Laboratory data

compound	density (experimental) [kg/m³]
Si (1000 K)	2310
BeAlSiO4(OH) (P21/c, euclase)	3100
CO (solid, 65 K)	929
Au (polycrystal, pure, annealed)	19300
Sm2SiO5 (P21/c)	6550
I (293 K)	4930
Ce0.8Gd0.2O1.9 (from lattice constants, 298 K)	7230
MoSi2 (tetragonal)	6240
Zr (polycrystal, 1800 K)	6300
Li4SiO4 (theoretical density, 298 K)	2350
Li (99.8% 7Li, 293 K)	537
La2O3	6500
Nd4W3O15 (P42/nmc)	7240
SiO2 (quartz, trigonal 32)	2650
SnO (298 K)	6450
H2O (ice, 273 K)	917
SnCl2 (298 K)	3950
Ce (solid at the melting point)	6650
Al (300 K)	2690
UO2	10500
C (Fd-3m, diamond, pure, well crystallised)	3520
Pt0.552Rh0.448 (annealed, composition converted from wt%, 273.15 K)	17600
Ta	16600
Al2O3 (R-3c, sapphire, 800 K)	3920